{"formula": "Y0.214Zr0.786O1.893 (cubic, 20 wt% Y2O3)", "source": "experimental", "density [kg/m³]": 5910}
{"formula": "BeO (ceramic, substrate ceramic)", "source": "experimental", "density [kg/m³]": 3000}
{"formula": "FeVO4 (P-1)", "source": "experimental", "density [kg/m³]": 3650}
{"formula": "Pb3O4 (293 K)", "source": "experimental", "density [kg/m³]": 9070}